Reported measurements

According to lab measurements, Al0.48Li0.50Ag0.02 (for Li, 300 to 368 K) has a diffusion prefactor D0 of 1.66e-06 cm²/s.
According to lab measurements, Fe0.233V0.767 (polycrystal, 75 wt% V, for V, 1233 to 1466 K) has a diffusion prefactor D0 of 34700 cm²/s.
According to lab measurements, GaP (for S, 1373 to 1573 K) has a diffusion prefactor D0 of 3200 cm²/s.
According to lab measurements, KI (for Tl, 713 to 923 K) has a diffusion prefactor D0 of 0.008 cm²/s.
In the laboratory, KCl (for K, 723 to 1023 K) shows a diffusion prefactor D0 of 0.04 cm²/s.
In the laboratory, Fe (Fm-3m, fcc, above 1183 K, for C) shows a diffusion prefactor D0 of 0.47 cm²/s.
According to lab measurements, La1.85Sr0.15CuO4 (tetragonal, for O, along c, 873 to 1173 K) has a diffusion prefactor D0 of 5.7e-09 cm²/s.
According to lab measurements, Ti (β, chemical diffusion, dilute solute, for C, 1223 to 1423 K) has a diffusion prefactor D0 of 108 cm²/s.